Measured properties

Experiments find that SiO2 (quartz (citrine), printed as specific gravity) has a density of 2.65 g/cm³.

Experiment gives B (printed as relative density) a density of 2.35 g/cm³.

Experiments find that U (Cmcm, α, theoretical (X-ray) density, 298 K) has a density of 19.04 g/cm³.

Experiments find that PuO2 (Fm-3m, fluorite, theoretical density) has a density of 11.44 g/cm³.